Reported measurements

KH2PO4 (orthorhombic ferroelectric, pseudo-tetragonal cell, just below Curie temperature, 122 K) | experimental | unit cell a = 7.43 Å, c = 6.934 Å
Rb2NiF4 (I4/mmm, K2NiF4 type) | experimental | unit cell a = 4.087 Å, c = 13.71 Å